According to lab measurements, UPd2Ge2 (I4/mmm, ThCr2Si2 type, for U) has an ordered moment of 2 μB.